By experiment, one obtains for Cu (tunnelling) an electron–phonon coupling constant of 0.13.
By experiment, one obtains for YMo6S8 (R-3, Chevrel phase) an electron–phonon coupling constant of 0.53.
By experiment, one obtains for Ag0.15Zn0.85 an electron–phonon coupling constant of 0.29.
By experiment, one obtains for Mo (empirical, from tunnelling, Tc and specific heat) an electron–phonon coupling constant of 0.44.
Measurements on Mo (Im-3m, bcc) yield an electron–phonon coupling constant of 0.35.
By experiment, one obtains for LaIrAs (I41md) an electron–phonon coupling constant of 0.58.
By experiment, one obtains for Mo0.274Re0.253Ru0.335Pd0.051Pt0.087 (hcp) an electron–phonon coupling constant of 0.59.
Measurements on Cr (film, from electron relaxation time, Debye phonon spectrum assumed, 298 K) yield an electron–phonon coupling constant of 0.13.
Measurements on Pb yield an electron–phonon coupling constant of 1.6.
By experiment, one obtains for Nb3Sb (Pm-3n, A15) an electron–phonon coupling constant of 0.3.
Measurements on Li (empirical, from tunnelling, Tc and specific heat) yield an electron–phonon coupling constant of 0.41.
By experiment, one obtains for Os (P63/mmc, hcp) an electron–phonon coupling constant of 0.44.
Measurements on Ag0.76Al0.24 yield an electron–phonon coupling constant of 0.28.
By experiment, one obtains for Tc an electron–phonon coupling constant of 0.65.
Measurements on Ag (tunnelling) yield an electron–phonon coupling constant of 0.11.
By experiment, one obtains for V3Si (Pm-3n, A15) an electron–phonon coupling constant of 1.1.
By experiment, one obtains for Mo0.95Re0.05 (bcc, from measured Tc with mu* = 0.13, McMillan) an electron–phonon coupling constant of 0.45.
By experiment, one obtains for Pb0.7Bi0.3 an electron–phonon coupling constant of 2.
Measurements on Mg2Al3 (R3m, β') yield an electron–phonon coupling constant of 0.42.